Values from experiment

According to lab measurements, Ni2Mn1.372Fe0.02In0.608 (powder, 14M martensite, in mixture with 10M, derived from 2M cell, 298 K) has a monoclinic angle β of 94.35 °.